Reported measurements

According to lab measurements, InSb (for Sn) has a diffusion prefactor D0 of 5.5e-08 cm²/s. In the laboratory, GaAs (with Q = 1.0 eV, for Au) shows a diffusion prefactor D0 of 0.001 cm²/s. In the laboratory, Ni10Fe40Al50 (Pm-3m, B2, for Ni) shows a diffusion prefactor D0 of 5 cm²/s. According to lab measurements, Zn (P63/mmc, hcp, for Zn, in the basal plane, 562 to 691 K) has a diffusion prefactor D0 of 0.18 cm²/s. According to lab measurements, Si (for Tl, 1373 to 1623 K) has a diffusion prefactor D0 of 16 cm²/s. In the laboratory, Si (intrinsic, for Si, 1128 to 1448 K) shows a diffusion prefactor D0 of 154 cm²/s. In the laboratory, Ni (dilute solute, about 1% alloy diffusion couple, for Mn) shows a diffusion prefactor D0 of 7.5 cm²/s. In the laboratory, Te (for Se) shows a diffusion prefactor D0 of 0.026 cm²/s.